Measured properties

- Ag2S (Im-3m, β, argentite, 523 K): unit cell (experimental) a = 4.891 Å
- La0.75Al0.25FeO3 (powder, orthorhombic perovskite): unit cell (experimental) a = 5.543 Å, b = 7.84 Å, c = 5.544 Å
- HoBa2Cu3O7 (orthorhombic 123): unit cell (experimental) b = 3.883 Å
- Ne (Fm-3m, fcc, 4.2 K): unit cell (experimental) a = 4.429 Å